The band gap of HgIn₂Te₄ is about 0.86 eV. CsHgGdSe₃ has a band gap of around 2.54 eV.